| Material | Band-gap energy (eV) |
|---|---|
| Tl₂Sn₂S₅ | 1.17 |
| Tl₄SiS₄ | 2.2 |